Laboratory data

## C (amorphous, film, diamond-like carbon, C 1s, sp3 component of peak fit, for C)
Lab-measured results
core-level binding energy: 285.2 eV

## Ga2O3 (3p3/2, for Ga)
Lab-measured results
core-level binding energy: 105.7 eV

## VH1.0 (3p, for V)
Lab-measured results
core-level binding energy: 37.1 eV

## TiN (film, Ti 2p3/2, sputtered film on M2 steel, C 1s at 284.8 eV, for Ti)
Lab-measured results
core-level binding energy: 455.3 eV

## Tl (4f7/2, for Tl)
Lab-measured results
core-level binding energy: 117.8 eV

## Cu2S (2p3/2, for S)
Lab-measured results
core-level binding energy: 161.52 eV

## Ta2O5 (amorphous, film, 1s, as deposited, C 1s at 285.0 eV, for O)
Lab-measured results
core-level binding energy: 530.8 eV

## WOCl4 (4f7/2, for W)
Lab-measured results
core-level binding energy: 37.1 eV

## CuS (covellite, 2p3/2, C 1s reference at 285.0 eV, for S)
Lab-measured results
core-level binding energy: 162.5 eV

## S (2s, relative to Fermi level, for S)
Lab-measured results
core-level binding energy: 230.9 eV

## LaFe4P12 (2p3/2, for Fe)
Lab-measured results
core-level binding energy: 707.2 eV

## Mn (3p1/2, relative to Fermi level, for Mn)
Lab-measured results
core-level binding energy: 47.2 eV

## Li2Si2O5 (polycrystal, orthorhombic, O 1s, bridging oxygen, lower component, recovered after crystallization at 4 GPa, for O)
Lab-measured results
core-level binding energy: 531.7 eV

## LiOH (Li 1s, for Li)
Lab-measured results
core-level binding energy: 54.9 eV

## LiNi0.33Co0.33Mn0.33O2 (R-3m, powder, α-NaFeO2 type, 2p3/2, for Mn)
Lab-measured results
core-level binding energy: 642.5 eV

## Na2SnO3 (3d5/2, for Sn)
Lab-measured results
core-level binding energy: 486.7 eV

## Re (4p1/2, for Re)
Lab-measured results
core-level binding energy: 518 eV

## I (4p, doublet unresolved, for I)
Lab-measured results
core-level binding energy: 123 eV

## NiSO4 (2p3/2, C 1s = 285.0 eV reference, for Ni)
Lab-measured results
core-level binding energy: 857 eV

## Co (3s1/2, for Co)
Lab-measured results
core-level binding energy: 101 eV

## Fe (M1, for Fe)
Lab-measured results
core-level binding energy: 95 eV

## Zn (2p1/2, relative to Fermi level, for Zn)
Lab-measured results
core-level binding energy: 1044.9 eV

## Si3N4 (powder, Si 2p, for Si)
Lab-measured results
core-level binding energy: 102.1 eV

## Te (N1 (4s), for Te)
Lab-measured results
core-level binding energy: 168 eV

## K (3s (M I), for K)
Lab-measured results
core-level binding energy: 34.8 eV

## Na2SeO3 (3d, approximate, oxidation product on annealed Na-diffused CuInSe2, for Se)
Lab-measured results
core-level binding energy: 59 eV

## Ni (2p1/2, for Ni)
Lab-measured results
core-level binding energy: 870.1 eV

## Na4CrO4 (Cr 2p level, for Cr)
Lab-measured results
core-level binding energy: 576.7 eV

## Si3N4 (powder, Si 2p, SiN4 component, powder calcined in air at 200 C, for Si)
Lab-measured results
core-level binding energy: 101.25 eV

## LiMnO2 (layered, 2p3/2, Mn3+, for Mn)
Lab-measured results
core-level binding energy: 641.5 eV

## C (graphite, 1s, graphite precipitated on iron surface, for C)
Lab-measured results
core-level binding energy: 284.6 eV

## Ag (3p1/2, for Ag)
Lab-measured results
core-level binding energy: 604 eV